PbCrO4 is characterized by a band gap of 2.3 eV. For Ca2Pb, the band gap is about 0.46 eV.